## GaAs (low doping, low field, 298 K)
Experimental results
electron mobility: 8000 cm²/(V s)

## LiNbO3 (strongly reduced, photoexcited electrons, approximate value, Hall, 298 K)
Experimental results
electron mobility: 0.8 cm²/(V s)

## Si (film, polycrystalline film, n-type, furnace-annealed, highest phosphorus doping, approximate)
Experimental results
electron mobility: 30 cm²/(V s)

## GaP (representative value, 298 K)
Experimental results
electron mobility: 120 cm²/(V s)